Measurements on Tl (enthalpy of formation of gaseous atoms at 298 K, 298 K) yield a cohesive energy of 181 kJ/mol. Measurements on Ta (enthalpy of atomisation at 298.15 K, 298 K) yield a cohesive energy of 782 kJ/mol. By experiment, one obtains for Pt (fcc) a cohesive energy of 564 kJ/mol. By experiment, one obtains for Mn (heat of atomization) a cohesive energy of 280.7 kJ/mol. By experiment, one obtains for As (enthalpy of atomisation at 298.15 K, 298 K) a cohesive energy of 288 kJ/mol. By experiment, one obtains for Co (standard enthalpy of atomization) a cohesive energy of 425 kJ/mol. By experiment, one obtains for Cr a cohesive energy of 395 kJ/mol. By experiment, one obtains for Be (enthalpy of atomisation at 298 K, 298 K) a cohesive energy of 326.4 kJ/mol.